Values from experiment

[lab-measured] PbNb2O6 (orthorhombic): ferroelectric Curie temperature = 843 K
[lab-measured] HBr (solid): ferroelectric Curie temperature = 90 K
[lab-measured] BiFeO3 (R3c, rhombohedrally distorted perovskite): ferroelectric Curie temperature = 1103 K
[lab-measured] BiMnO3 (C2, monoclinically distorted perovskite, approximate): ferroelectric Curie temperature = 770 K
[lab-measured] GeTe (cubic to rhombohedral): ferroelectric Curie temperature = 670 K
[lab-measured] BiK(TiO3)2: ferroelectric Curie temperature = 643 K
[lab-measured] Ni3B7O13I (boracite type, approximate): ferroelectric Curie temperature = 60 K
[lab-measured] Na2Pb2La2W2Ti4V4O30 (ceramic, diffuse transition): ferroelectric Curie temperature = 393 K
[lab-measured] (NH4)2(SO4)0.78(BeF4)0.22: ferroelectric Curie temperature = 189 K
[lab-measured] Gd2(MoO4)3 (improper ferroelectric, zone-boundary soft mode transition): ferroelectric Curie temperature = 430 K
[lab-measured] PbZrO3 (ceramic, transition to paraelectric phase, Zr site doped with 1% Hf): ferroelectric Curie temperature = 508 K
[lab-measured] Sr2(Ta0.88Nb0.12)2O7: ferroelectric Curie temperature = 675 K
[lab-measured] Pb(Fe0.5Nb0.5)O3 (diffuse transition, approximate): ferroelectric Curie temperature = 380 K
[lab-measured] NH4IO3 (approximate): ferroelectric Curie temperature = 368 K
[lab-measured] BaTi2O5 (floating-zone grown): ferroelectric Curie temperature = 748 K
[lab-measured] NH4IO3 (improper ferroelectric, approximate value): ferroelectric Curie temperature = 368 K
[lab-measured] GeTe (approximate, rhombohedral to cubic transition): ferroelectric Curie temperature = 700 K
[lab-measured] KH2PO4 (first-order transition): ferroelectric Curie temperature = 123 K
[lab-measured] Pb0.95Ge0.05Te (from soft-mode frequency, cubic to rhombohedral): ferroelectric Curie temperature = 130 K